{"formula": "SiO2 (amorphous)", "source": "lab-measured", "linear thermal expansion coefficient [10⁻⁶/K]": 0.62}
{"formula": "Mg (P63/mmc, hcp, in the basal plane, 288 to 308 K)", "source": "lab-measured", "linear thermal expansion coefficient [10⁻⁶/K]": 24}
{"formula": "ZrW2O8 (Pa-3, cubic Pa3, 430 to 1050 K)", "source": "lab-measured", "linear thermal expansion coefficient [10⁻⁶/K]": -5.5}
{"formula": "LaCu3Fe3.25Mn0.75O12 (quadruple perovskite, linear, across charge-transfer transition, 300 to 340 K)", "source": "lab-measured", "linear thermal expansion coefficient [10⁻⁶/K]": -22}
{"formula": "BaTiO3 (in the basal plane, 277 to 293 K)", "source": "lab-measured", "linear thermal expansion coefficient [10⁻⁶/K]": 16}
{"formula": "Ir (273 to 1973 K)", "source": "lab-measured", "linear thermal expansion coefficient [10⁻⁶/K]": 8.7}
{"formula": "Al4.78Si1.22O9.61 (mullite, along c, 573 to 1173 K)", "source": "lab-measured", "linear thermal expansion coefficient [10⁻⁶/K]": 6.1}
{"formula": "ZrO2 (ceramic, hot isostatically pressed engineering zirconia)", "source": "lab-measured", "linear thermal expansion coefficient [10⁻⁶/K]": 10}
{"formula": "SrMoO4 (I41/a, powder, scheelite, in the basal plane, 923 K)", "source": "lab-measured", "linear thermal expansion coefficient [10⁻⁶/K]": 13}
{"formula": "CuCo2O4 (Fd-3m, spinel, 323 to 1173 K)", "source": "lab-measured", "linear thermal expansion coefficient [10⁻⁶/K]": 12}
{"formula": "Fe (bcc, 700 K)", "source": "lab-measured", "linear thermal expansion coefficient [10⁻⁶/K]": 16}
{"formula": "SiO2 (amorphous, mean value)", "source": "lab-measured", "linear thermal expansion coefficient [10⁻⁶/K]": 0.5}
{"formula": "Pt (293 to 813 K)", "source": "lab-measured", "linear thermal expansion coefficient [10⁻⁶/K]": 9.7}
{"formula": "BN", "source": "lab-measured", "linear thermal expansion coefficient [10⁻⁶/K]": 1.2}
{"formula": "Cr2O3 (R-3c, corundum, along a, 1743 to 1943 K)", "source": "lab-measured", "linear thermal expansion coefficient [10⁻⁶/K]": 13}
{"formula": "U (orthorhombic, along a, 200 K)", "source": "lab-measured", "linear thermal expansion coefficient [10⁻⁶/K]": 22}
{"formula": "BN (ceramic, graphite-like)", "source": "lab-measured", "linear thermal expansion coefficient [10⁻⁶/K]": 3.2}
{"formula": "Ce2C3 (293 to 1373 K)", "source": "lab-measured", "linear thermal expansion coefficient [10⁻⁶/K]": 10}
{"formula": "Si3N4 (ceramic, typical of reaction-bonded and hot-pressed, 298 to 373 K)", "source": "lab-measured", "linear thermal expansion coefficient [10⁻⁶/K]": 1.5}
{"formula": "SiC (P63mc, 4H, along c, 300 K)", "source": "lab-measured", "linear thermal expansion coefficient [10⁻⁶/K]": 2.5}
{"formula": "Cu (electrolytic tough pitch, 298 K)", "source": "lab-measured", "linear thermal expansion coefficient [10⁻⁶/K]": 17}
{"formula": "Fe (delta (bcc), 99.9+% purity, 1661 to 1775 K)", "source": "lab-measured", "linear thermal expansion coefficient [10⁻⁶/K]": 24}
{"formula": "Mo (288 to 298 K)", "source": "lab-measured", "linear thermal expansion coefficient [10⁻⁶/K]": 5.4}
{"formula": "Ge (Fd-3m, diamond cubic, 100 K)", "source": "lab-measured", "linear thermal expansion coefficient [10⁻⁶/K]": 2.3}
{"formula": "MgAl2O4", "source": "lab-measured", "linear thermal expansion coefficient [10⁻⁶/K]": 7.5}
{"formula": "MgSiO3 (clinoenstatite, mean coefficient)", "source": "lab-measured", "linear thermal expansion coefficient [10⁻⁶/K]": 8.2}
{"formula": "Te (hexagonal, in the basal plane)", "source": "lab-measured", "linear thermal expansion coefficient [10⁻⁶/K]": 28}
{"formula": "GaSb (polycrystal, 84 K)", "source": "lab-measured", "linear thermal expansion coefficient [10⁻⁶/K]": 2.2}
{"formula": "SiO2 (β1 tridymite, mean from 25 C, includes α-β1 transition, 298 to 390 K)", "source": "lab-measured", "linear thermal expansion coefficient [10⁻⁶/K]": 25}
{"formula": "GaN (P63mc, wurtzite, along c, 293 to 1073 K)", "source": "lab-measured", "linear thermal expansion coefficient [10⁻⁶/K]": 4}
{"formula": "Mg (along c, 600 K)", "source": "lab-measured", "linear thermal expansion coefficient [10⁻⁶/K]": 29}
{"formula": "SiC (primarily alpha, 293 K)", "source": "lab-measured", "linear thermal expansion coefficient [10⁻⁶/K]": 2.3}